Some typical values of the band gap are 2.2 eV for K2CdSnS4, 1.38 eV for Ag2HgSnS4, 1.95 eV for RbCuTeS3 and 1.46 eV for ZrSSe.